Values from experiment

| composition | melting point [°C], measured |
|---|---|
| CuInP2Se6 (trigonal, congruent) | 650 |
| Mn | 1238 |
| Mg17La2 (P63/mmc, Ni17Th2 type, incongruent) | 672 |
| Se | 225 |
| AsI3 | 144 |
| SiAs2 (incongruent) | 944 |
| U2AlCo2 (P4/mbm, U3Si2 type, incongruent, peritectic) | 910 |
| NaV3O8 | 560 |
| FeCl2 | 676 |
| Nb2C (hexagonal) | 3080 |
| PbGa2S4 (congruent) | 875 |
| BrF3 (solid) | 8 |
| KSCN (monoclinic) | 172.3 |
| Bi2Te2S (R-3m, tetradymite) | 600 |
| Cd (freezing point) | 321.11 |
| La2Hf2O7 | 2300 |
| Y2Si2O7 | 1775 |
| ZrO2 (alternative value given) | 2715 |
| Si4H10 | -89.1 |
| Na2K (incongruent, peritectic decomposition to solid Na and melt) | 6.9 |
| B4C (rhombohedral) | 2420 |
| Hf (β (body-centered cubic)) | 2227 |
| NiGa (Pm-3m, B2, congruent, maximum lies off equiatomic composition) | 1220 |
| WC (α, hexagonal) | 2870 |
| Na8Ca3Si5O17 (incongruent) | 1125 |
| HgTe | 673 |
| Hg3Te2I2 (monoclinic, incongruent (peritectic)) | 501 |
| In2Se3 (β) | 890 |
| Cr | 1900 |
| TiC0.786 (congruent, at 44 at.% C) | 3067 |
| VN | 2027 |
| P(CN)3 | 203 |